Laboratory data

Mn (cubic, intermediate-temperature allotrope) by measurement -> unit cell a = 6.32 Å
Tc2O7 (orthorhombic Tc2O7 type) by measurement -> unit cell a = 13.756 Å, b = 7.439 Å, c = 5.617 Å
Ca((UO2)3(SeO3)2(OH)4)(H2O)4 (piretite) by measurement -> unit cell a = 7.01 Å, b = 17.135 Å, c = 17.606 Å
SbCu3 (Fm-3m, D0_3 (BiF3 type)) by measurement -> unit cell a = 6.01 Å